Values from experiment

formula, source, linear thermal expansion coefficient [10⁻⁶/K]
"AgI (P63mc, wurtzite, in the basal plane)", experimental, 0.65
"RuO2 (P42/mnm, rutile, along c, 923 K)", experimental, -5.7
"SiO2 (amorphous, quartz glass, transparent quartz glass, 693 to 1473 K)", experimental, 0.5
"Al2O3 (α, mean, 293 to 1273 K)", experimental, 8
"Al2O3 (R-3c, sapphire, in the basal plane, 293 to 773 K)", experimental, 7.7
NdS (300 K), experimental, 15.4
"SiC (ceramic, 97-98% pure, with 2-3 wt% Al2O3)", experimental, 4.7
MgO (2273 K), experimental, 17.3
"SiC (alpha, 298 to 1773 K)", experimental, 5.48
Al (673 K), experimental, 30
"SiO2 (β2 tridymite, mean from room temperature, includes phase transitions, 298 to 1273 K)", experimental, 10.45
"Al6Si2O13 (mullite, average of a, b and c axes, 573 to 1273 K)", experimental, 5.3